Experimental results

## Li (for Li)
Measured results
activation energy of diffusion: 13.2 kcal/mol

## CaAl2Si7O18(H2O)6 (heulandite, self-diffusion of zeolitic water, mean of two runs, for H2O)
Measured results
activation energy of diffusion: 10.2 kcal/mol

## ZrC (reactive diffusion forming the carbide, for C, 2273 to 3073 K)
Measured results
activation energy of diffusion: 78.7 kcal/mol

## Fe (fcc, for Ni)
Measured results
activation energy of diffusion: 64 kcal/mol

## Cu0.96Al0.04 (for Al, 1073 K)
Measured results
activation energy of diffusion: 39.5 kcal/mol

## Ni (tritium, for H, 673 to 1273 K)
Measured results
activation energy of diffusion: 9.102 kcal/mol

## Cr0.1975Fe0.8025 (polycrystal, α, paramagnetic, for Fe, 963 to 1098 K)
Measured results
activation energy of diffusion: 49.7 kcal/mol

## Ni (Fm-3m, fcc, 1.7-4.0 at.% Mn, for Mn, 1373 to 1523 K)
Measured results
activation energy of diffusion: 67.1 kcal/mol